Measured properties

[measured] CsI (3s1/2, for I): core-level binding energy = 1070.4 eV
[measured] PrH2.1 (3d5/2, for Pr): core-level binding energy = 933.2 eV
[measured] Cs11O3Rb7 (4s, for Cs): core-level binding energy = 232.2 eV
[measured] Pd0.138Ag0.862 (3d3/2, for Ag): core-level binding energy = 373.8 eV
[measured] PbF2 (Pb 4f7/2, for Pb): core-level binding energy = 138.8 eV
[measured] Zn3P2 (P 2p, C 1s reference 285 eV, for P): core-level binding energy = 128.9 eV
[measured] WO3 (1s, C 1s = 285.0 eV reference, for O): core-level binding energy = 530.7 eV
[measured] Lu (5p3/2, for Lu): core-level binding energy = 26.7 eV
[measured] KAsF6 (2p3/2, for As): core-level binding energy = 1330 eV
[measured] Si (2p, (100) substrate under thin SiC layer, for Si): core-level binding energy = 99.1 eV
[measured] HgS (black, 4f5/2, ref Au 4f7/2 84.0 eV, for Hg): core-level binding energy = 104.3 eV
[measured] La (5s, for La): core-level binding energy = 36 eV
[measured] Pr2O3 (O 1s, average of database entries, for O): core-level binding energy = 529.2 eV
[measured] Bi12O15Cl6 (powder, 4f5/2, C 1s at 284.6 eV, nanosheets about 20 nm thick, for Bi): core-level binding energy = 165.2 eV
[measured] In2O3 (1s, referenced to C 1s at 285.0 eV, for O): core-level binding energy = 530 eV
[measured] U (4p1/2, relative to Fermi level, for U): core-level binding energy = 1273 eV
[measured] TiO2 (I41/amd, film, anatase, Ti 2p3/2, as-deposited film on Si(111), for Ti): core-level binding energy = 458.2 eV
[measured] ZnO (Zn 3s, C 1s reference 285 eV, for Zn): core-level binding energy = 139.6 eV
[measured] NiO (1s, C 1s set at 284.9 eV, for O): core-level binding energy = 530 eV
[measured] RbI (3p1/2, for Rb): core-level binding energy = 246.6 eV
[measured] Al (2p, for Al, 298 K): core-level binding energy = 72.8 eV
[measured] V (3p1/2, relative to Fermi level, for V): core-level binding energy = 37.2 eV
[measured] K (L1, for K): core-level binding energy = 377 eV
[measured] Sr (3p1/2, for Sr): core-level binding energy = 279.7 eV
[measured] BiOBr0.8I0.2 (powder, tetragonal, 4f5/2, nanosheets, for Bi): core-level binding energy = 165.1 eV
[measured] TiO2 (film, anatase, 2p3/2, C 1s reference at 284.7 eV, for Ti): core-level binding energy = 458 eV
[measured] CdO (3d5/2, for Cd): core-level binding energy = 404.9 eV
[measured] Zr0.65Ti0.35O2 (amorphous, film, 2p1/2, for Ti): core-level binding energy = 462.9 eV
[measured] Li1.27Cr0.2Mn0.53O2 (R-3m, powder, layered hexagonal, 2p1/2, Cr3+, for Cr): core-level binding energy = 586.72 eV
[measured] InP (3d5/2, for In): core-level binding energy = 444 eV
[measured] LiNi0.5Mn0.5O2 (layered, 2p3/2, Mn4+, for Mn): core-level binding energy = 642 eV
[measured] SnO2 (1s, as received, for O): core-level binding energy = 530.3 eV